- Ag4Pb (P63/mmc, A3): unit cell (measured) a = 2.92 Å, c = 4.76 Å
- BiCr0.9Ga0.1O3 (powder, monoclinic perovskite, 298 K): unit cell (measured) a = 9.476 Å, b = 5.49 Å, c = 9.579 Å
- Nb (cubic): unit cell (measured) a = 3.301 Å
- Fe35Cr13Ni3Ti7 (I-43m, α-Mn type (χ phase), phase found in Cr-Ni-Ti steel): unit cell (measured) a = 8.838 Å
- NiZn (P4/mmm, L1_0, small primitive tetragonal cell): unit cell (measured) a = 2.76 Å, c = 3.22 Å
- Sc (P63/mmc, hcp): unit cell (measured) a = 3.309 Å, c = 5.255 Å
- K3NbOF6 (powder, cubic): unit cell (measured) a = 8.95 Å
- Cr2Al (C48): unit cell (measured) a = 3.004 Å, c = 8.647 Å
- Sr2YRuO6 (rock-salt-ordered double perovskite): unit cell (measured) a = 5.769 Å, b = 5.783 Å, c = 8.169 Å
- Bi2Sr2CaCu2O8 (Bi2212): unit cell (measured) c = 30.7 Å
- Ag0.84Nd3GeS7 (hexagonal, along a): unit cell (measured) a = 10.193 Å
- Bi4Ti3O12 (Aurivillius, B2cb): unit cell (measured) c = 32.821 Å